Values from experiment

## S (monoclinic, within S8 ring, for S-S)
Measured results
bond length: 2.06 Å

## RbAlSi3O8 (mean over T1 tetrahedron, disordered Si/Al, for (Si,Al)-O)
Measured results
bond length: 1.635 Å

## YBa2Cu3O7 (short linear CuO2 unit in CuO3 ribbons, for Cu-O)
Measured results
bond length: 1.85 Å

## SbBr3 (β, for Sb-Br)
Measured results
bond length: 2.49 Å

## Co (P63/mmc, α, hcp, for Co-Co)
Measured results
bond length: 2.49 Å

## Si (powder, Si III (cI16), one neighbour, metastable phase retained after pressure release, for Si-Si)
Measured results
bond length: 2.31 Å

## Fe2SiO4 (Pnma, olivine, second Fe site, one of six bonds, for Fe-O)
Measured results
bond length: 2.236 Å

## CuFe2F8(H2O)2 (C2/c, shortest Cu-F, for Cu-F)
Measured results
bond length: 1.909 Å

## FeS2 (Pnn2, marcasite, for Fe-S)
Measured results
bond length: 2.23 Å

## CoAs3 (Im-3, skutterudite, shorter edge of rectangular anion ring, for As-As, 298 K)
Measured results
bond length: 2.48 Å

## Hg3Te2Br2 (I213, cubic, for Hg-Te)
Measured results
bond length: 2.64 Å

## MgAl3BSiO9 (Pnma, grandidierite, mean over AlO5 polyhedron, for Al-O, 298 K)
Measured results
bond length: 1.8548 Å